Laboratory data

As measured, Zr97Y6O203 (ceramic, tetragonal, 3 mol% Y2O3) is found to have a thermal conductivity of 3.5 W/(m K). As measured, Pt (283 to 370 K) is found to have a thermal conductivity of 78 W/(m K).